MnTe2 (Curie-Weiss fit above 300 K, for Mn) | lab-measured | effective paramagnetic moment 6.22 μB
SmCo12B6 (R-3m, for Co) | lab-measured | effective paramagnetic moment 2 μB
Au0.9909Fe0.0091 (quenched, fit just above T0, enhanced by superparamagnetic clustering, for Fe) | lab-measured | effective paramagnetic moment 3.4 μB
VI2 (red, for V, 90 K) | lab-measured | effective paramagnetic moment 2.43 μB
(NH4)2OsBr6 (for Os, 298 K) | lab-measured | effective paramagnetic moment 1.53 μB
Rb2RuBr6 (for Ru, 293 K) | lab-measured | effective paramagnetic moment 2.81 μB
Pd0.942Mn0.058 (polycrystal, fit up to 40 K, for Mn) | lab-measured | effective paramagnetic moment 7.4 μB
TiCl3 (α, effective moment at the stated temperature, for Ti, 300 K) | lab-measured | effective paramagnetic moment 1.31 μB
Dy (α, paramagnetic state, for Dy, 298 K) | lab-measured | effective paramagnetic moment 10.83 μB
Pr2(SO4)3(H2O)8 (for Pr, 298 K) | lab-measured | effective paramagnetic moment 3.47 μB
Nd2O3 (apparent moment at room temperature, for Nd, 298 K) | lab-measured | effective paramagnetic moment 3.66 μB
NdCu4Al (P6/mmm, CaCu5 type, for Nd) | lab-measured | effective paramagnetic moment 3.49 μB
CrI3 (P3112, for Cr) | lab-measured | effective paramagnetic moment 4.03 μB
Tm (for Tm, along c) | lab-measured | effective paramagnetic moment 7.61 μB
La0.35Th0.65 (polycrystal, fcc, dilute Ce impurities in this host, host susceptibility subtracted, Curie-Weiss fit, for Ce) | lab-measured | effective paramagnetic moment 2.56 μB
SrTbO3 (pseudocubic perovskite, for Tb) | lab-measured | effective paramagnetic moment 7.75 μB